Experimental results

Q: What monoclinic angle β has been measured for Nd0.07Gd0.93Ca4O(BO3)3?
A: 101 °.

Task: give the experimental result for CaSnO3 (perovskite, distorted perovskite, multiple cell).
Answer: monoclinic angle β 92 °

Q: What monoclinic angle β has been measured for Rb2MoO4 (powder, I, monoclinic)?
A: 116 °.

Q: What monoclinic angle β has been measured for SrK2P2O7?
A: 106 °.

Q: What monoclinic angle β has been measured for Mn2P4O12 (Cu2P4O12 type cyclotetraphosphate)?
A: 119 °.

Task: give the experimental result for Zr0.87Ce0.13O2 (polycrystal, monoclinic, nominal composition, coexisting with tetragonal phase, 298 K).
Answer: monoclinic angle β 99 °

Task: give the experimental result for Al(OH)SO4(H2O)5 (jurbanite).
Answer: monoclinic angle β 102 °

Task: give the experimental result for K2W2O7.
Answer: monoclinic angle β 90 °

Task: give the experimental result for CaAl2Si3O10(H2O)3 (scolecite).
Answer: monoclinic angle β 91 °

Q: What monoclinic angle β has been measured for TaF5 (monoclinic)?
A: 96 °.

Task: give the experimental result for Y3Fe27.4V1.6H2.2 (powder).
Answer: monoclinic angle β 97 °

Task: give the experimental result for CaLaTh(AsO4)3 (powder, monazite type).
Answer: monoclinic angle β 105 °

Task: give the experimental result for PuNi4 (PuNi4 type, monoclinic).
Answer: monoclinic angle β 100 °

Q: What monoclinic angle β has been measured for K2Na2Sn3S8 (monoclinic)?
A: 98 °.

Q: What monoclinic angle β has been measured for Al2Cs6P4?
A: 100 °.

Task: give the experimental result for Ba((UO2)3O3(OH)2)(H2O)3 (protasite).
Answer: monoclinic angle β 90 °

Q: What monoclinic angle β has been measured for CuFe(SO4)2(OH)(H2O)4 (guildite)?
A: 105 °.

Task: give the experimental result for NaMn2O4(H2O)1.5 (birnessite).
Answer: monoclinic angle β 103 °

Task: give the experimental result for (NH4)3HP2O7.
Answer: monoclinic angle β 111 °

Q: What monoclinic angle β has been measured for Cd4GeSe6 (monoclinic)?
A: 111 °.

Task: give the experimental result for CaMnF5.
Answer: monoclinic angle β 116 °

Task: give the experimental result for Cs3La(NH2)6(NH3) (P21/n setting).
Answer: monoclinic angle β 95 °

Q: What monoclinic angle β has been measured for Ca2Al2FeO(SiO4)(Si2O7)(OH) (epidote)?
A: 115 °.

Q: What monoclinic angle β has been measured for Er(OH)2Cl (1s monoclinic)?
A: 106 °.

Task: give the experimental result for ThC2 (Cg, monoclinic).
Answer: monoclinic angle β 104 °

Q: What monoclinic angle β has been measured for Ba8SiFeUS14 (monoclinic, 100 K)?
A: 111 °.

Task: give the experimental result for Pb2As2S5 (dufrenoysite).
Answer: monoclinic angle β 90 °

Task: give the experimental result for Zn(S3N2O2)2(AsF6)2(SO2)2.
Answer: monoclinic angle β 101 °

Q: What monoclinic angle β has been measured for Cu4GeS4?
A: 101 °.

Task: give the experimental result for Mg3Mg2Al(Si3AlO10)(OH)8 (clinochlore).
Answer: monoclinic angle β 97 °

Task: give the experimental result for Mg2B2O5 (suanite).
Answer: monoclinic angle β 104 °

Task: give the experimental result for Sr2(B5O8(OH))2B(OH)3(H2O) (veatchite).
Answer: monoclinic angle β 92 °